Experimental results

By experiment, one obtains for Mg2Sn (Fm-3m, transverse) an electron mass of 0.3 m_e.
Measurements on CdTe yield an electron mass of 0.098 m_e.
Measurements on Ne (solid, from Wannier series of CH3I impurity) yield an electron mass of 0.5 m_e.
By experiment, one obtains for RbI (Fm-3m, rock salt, polaron mass) an electron mass of 0.72 m_e.
Measurements on Ge (n-type, Faraday average of transverse and longitudinal masses) yield an electron mass of 0.135 m_e.
Measurements on Sn (α (gray tin, cubic)) yield an electron mass of 0.02 m_e.
Measurements on GaAs (lower conduction valley, n-type) yield an electron mass of 0.068 m_e.
By experiment, one obtains for Si (averaged mass) an electron mass of 1.1 m_e.
Measurements on GaSb yield an electron mass of 0.045 m_e.
By experiment, one obtains for TiO2 (I41/amd, anatase, smallest effective mass, slightly oxygen-deficient) an electron mass of 1 m_e.
Measurements on In0.73Ga0.27As0.60P0.40 yield an electron mass of 0.05 m_e.
Measurements on CdS (zincblende and wurtzite not distinguished, 300 K) yield an electron mass of 0.204 m_e.
Measurements on InSb (F-43m, zinc blende) yield an electron mass of 0.0118 m_e.
By experiment, one obtains for Cu2O an electron mass of 0.96 m_e.
Measurements on GaP (transverse) yield an electron mass of 0.254 m_e.
Measurements on ZnO (hexagonal, 300 K) yield an electron mass of 0.27 m_e.